Values from experiment

- ZnS (at 532 nm): refractive index (measured) 2.4
- KAlSi2O6 (at 589 nm, leucite, low-temperature tetragonal β, in the basal plane): refractive index (measured) 1.5
- ZnAl2O4 (at 589 nm, gahnite (spinel), natural mineral): refractive index (measured) 1.8
- Ca3(PO4)2 (at 589 nm, greatest principal value): refractive index (measured) 1.6
- CuCaSiO4(H2O)2 (at 589 nm, stringhamite, least principal value): refractive index (measured) 1.7
- C (Fd-3m, at 10000 nm, diamond): refractive index (measured) 2.4
- Al7(BO3)(SiO4)3O3 (at 589 nm, dumortierite, natural massive gem material, least principal value): refractive index (measured) 1.7
- Li2O (at 589 nm, cubic, 298 K): refractive index (measured) 1.6
- BaCl2(H2O)2 (monoclinic, yellow light, least principal value): refractive index (measured) 1.6
- InSb (at 826.6 nm): refractive index (measured) 4.4
- SiO2 (at 199 nm, quartz, relative to air, in the basal plane, 288 K): refractive index (measured) 1.7
- CuO (at 589 nm, middle principal value): refractive index (measured) 2.8
- As2Se3 (amorphous, at 8000 nm): refractive index (measured) 2.8
- BaTiO3 (at 600 nm, along c): refractive index (measured) 2.4
- Th(SO4)2(H2O)8 (at 589 nm, middle principal value): refractive index (measured) 1.5
- AlAs (film, at 1550 nm): refractive index (measured) 2.9
- CuFe4(OH)2(SO4)6(H2O)20 (at 589 nm, middle principal value): refractive index (measured) 1.6
- BeAl2O4 (at 589 nm, chrysoberyl, natural alexandrite, Ceylon, greatest principal value): refractive index (measured) 1.8
- KGd(WO4)2 (at 1064 nm, monoclinic, middle principal value): refractive index (measured) 2
- Se (at 610 nm, in the basal plane): refractive index (measured) 3.2
- AgI (F-43m, at 589 nm, miersite, zincblende): refractive index (measured) 2.2
- Cs2Cu(SO4)2(H2O)6 (at 434 nm, greatest principal value): refractive index (measured) 1.5
- Rb4Ce(SO4)4(H2O)2 (at 589 nm, middle principal value): refractive index (measured) 1.6
- Zn3(PO4)2(H2O)4 (at 589 nm, hopeite, least principal value): refractive index (measured) 1.6
- KF (at 589.3 nm): refractive index (measured) 1.4
- MgNa2(SO4)2(H2O)4 (astrakanite, least principal value): refractive index (measured) 1.5
- Mg9(SiO4)4(OH)2 (P21/c, at 589 nm, clinohumite, greatest principal value): refractive index (measured) 1.7
- NaPO3 (at 589 nm, α, middle principal value): refractive index (measured) 1.5
- BaTiO3 (at 589 nm, middle principal value): refractive index (measured) 2.4
- MgF2 (visible): refractive index (measured) 1.4
- Si (amorphous, film, at 2480 nm, microwave PECVD film): refractive index (measured) 3.4
- MgKH(CO3)2(H2O)4 (at 589 nm, triclinic, least principal value): refractive index (measured) 1.4